Researchers measured Al3Ta (I4/mmm, DO22) and found that its unit cell is a = 3.84 Å, c = 8.56 Å.
When CdIn2S4 (F-43m, spinel, 300 K) is measured, the unit cell is a = 10.818 Å.
Researchers measured Al23CuFe4 (orthorhombic) and found that its unit cell is a = 6.434 Å, b = 7.46 Å, c = 8.777 Å.
Researchers measured Al16Hf3Ni6 (I4/mmm, tetragonal) and found that its unit cell is a = 4.01 Å, c = 14.12 Å.
Researchers measured Pb5(PO4)3F (apatite, synthetic) and found that its unit cell is a = 9.76 Å, c = 7.3 Å.
Researchers measured Se (A8) and found that its unit cell is a = 4.35 Å, c = 4.96 Å.
Researchers measured Cu5V2O10 and found that its unit cell is a = 8.393 Å, b = 6.052 Å, c = 16.156 Å.
When Pb5Sb4S11 (α, boulangerite, monoclinic) is measured, the unit cell is a = 21.554 Å.